Reported measurements

Experiments find that Cu6Sn5 (C2/c, η, monoclinic, 298 to 333 K) has a linear thermal expansion coefficient of 18 10⁻⁶/K.
Experiment gives SiC (hexagonal (α), along a, 1773 K) a linear thermal expansion coefficient of 5.4 10⁻⁶/K.
Experiment gives Sn (83 to 273 K) a linear thermal expansion coefficient of 22 10⁻⁶/K.
Experiment gives Al2O3 (R-3c, α, sapphire, in the basal plane, 293 to 1273 K) a linear thermal expansion coefficient of 8.3 10⁻⁶/K.